Measured properties

formula & method & superconducting temperature [K] \\
\hline
La2C2I2 & experiment & 1.72 \\
Tl2Ba2CuO6 (tetragonal 2201) & experiment & 90 \\
V3Zr3O (Fd-3m, E9_3) & experiment & 7.5 \\
Ba(Fe0.92Co0.08)2As2 (non-annealed) & experiment & 20 \\
Al (film, disordered film, residual resistivity 35.6 nohm m) & experiment & 1.37 \\
PdBiTe (cobaltite type, approximate) & experiment & 1.2 \\
Cr2Ru (P42/mnm, sigma) & experiment & 2 \\
Nb3Rh0.9Pt0.1 (Pm-3n, Cr3Si type) & experiment & 2.8 \\
Dy1.2Mo6Se8 (Chevrel phase, rhombohedral) & experiment & 5.8 \\
Bi2Sr1.3La0.7CuO6 (underdoped, p about 0.123) & experiment & 18.5 \\
FeSe0.5Te0.5 & experiment & 19 \\
Mg1.14Mo6.6S8 (R-3, Mo6PbS8 type) & experiment & 3.5 \\
Y0.8Pr0.2Ba2Cu3O6.76 (ceramic, orthorhombic, onset) & experiment & 67.1 \\
SnMo6S8 (film, Chevrel, sputtered, annealed in Sn vapour, nominal composition) & experiment & 11 \\
KOs2O6 (powder, diamagnetic onset, ambient pressure) & experiment & 9.6 \\
Fe3Lu2Si5 (Fe3Sc2Si5 type, tP40) & experiment & 6.1 \\
ErRh4B4 (upper end of transition width, zero pressure) & experiment & 8.554 \\
U0.967Th0.033Be13 (polycrystal) & experiment & 0.57 \\
Cr0.80Os0.20 (cubic) & experiment & 2.5 \\
Ga (film, β, approximate; crystallised from amorphous film) & experiment & 6.4 \\
HoMo6S8 (Chevrel phase, upper transition of re-entrant superconductor) & experiment & 1.8 \\
EuBa2Cu3O6.6 (approximate, oxygen-deficient plateau, d near 0.4) & experiment & 60 \\
Nb0.56Mo0.44 & experiment & 0.158 \\
Tl2Ba2Ca0.95Y0.05Cu1.88Co0.12O8 (ceramic, Tl-2212, nominal cations) & experiment & 85 \\